Values from experiment

In the laboratory, Na3AlF6 (P21/c, cryolite) shows a density of 3 g/cm³.
According to lab measurements, Fe3O4 (magnetite, specific gravity) has a density of 5.2 g/cm³.
In the laboratory, CuInTe2 (chalcopyrite) shows a density of 6.02 g/cm³.
In the laboratory, I shows a density of 4.948 g/cm³.
In the laboratory, CrN (cubic, theoretical density) shows a density of 6.14 g/cm³.
According to lab measurements, Rh (printed as specific gravity) has a density of 12.41 g/cm³.
According to lab measurements, NbB2 (hexagonal, 298 K) has a density of 6.8 g/cm³.
In the laboratory, Cs(Be2Li)Al2Si6O18 (pezzottaite, given as specific gravity) shows a density of 3.1 g/cm³.
In the laboratory, CaMn(HAsO4)2(H2O)2 (P-1, fluckite, measured specific gravity) shows a density of 3.05 g/cm³.
In the laboratory, NaLi2BO3 (P21/c, calculated from the measured cell) shows a density of 2.32 g/cm³.
According to lab measurements, Ni3Sn4 has a density of 8.64 g/cm³.
In the laboratory, Sb2S3 (orthorhombic, 298 K) shows a density of 4.562 g/cm³.
In the laboratory, Ag0.82La3SnS7 (hexagonal, calculated from lattice parameters, 453 K) shows a density of 4.976 g/cm³.
According to lab measurements, FePO4(H2O)2 (monoclinic) has a density of 2.74 g/cm³.
In the laboratory, U3Si5 (hexagonal) shows a density of 9.25 g/cm³.
In the laboratory, BF3 (solid, relative density, 143 K) shows a density of 1.87 g/cm³.
According to lab measurements, ReO3 has a density of 7.43 g/cm³.
In the laboratory, C (graphite, whisker, given as specific gravity, 298 K) shows a density of 2.2 g/cm³.
In the laboratory, Al2O3 (Dupont fibre) shows a density of 3.9 g/cm³.
In the laboratory, SbTaO4 (stibiotantalite, specific gravity) shows a density of 7.5 g/cm³.
According to lab measurements, ZnO (bulk reference value) has a density of 5.61 g/cm³.
In the laboratory, TlI (α, rhombic, 293 K) shows a density of 7.07 g/cm³.
According to lab measurements, Al3Ti (tetragonal) has a density of 3.36 g/cm³.
In the laboratory, NaNO3 (R-3c, nitratite, calculated from unit cell) shows a density of 2.25 g/cm³.